{"formula": "InP (F-43m, at 1058 nm, zincblende, d14, relative to KDP d36)", "source": "measured", "second-harmonic coefficient [pm/V]": 143.5}
{"formula": "KH2AsO4 (at 1058.2 nm, tetragonal, d36)", "source": "measured", "second-harmonic coefficient [pm/V]": 0.52}
{"formula": "K3Li2Nb5O15 (at 1064.2 nm, d31, point group 4mm)", "source": "measured", "second-harmonic coefficient [pm/V]": 6.18}
{"formula": "NH4H2PO4 (tetragonal, d36)", "source": "measured", "second-harmonic coefficient [pm/V]": 0.47}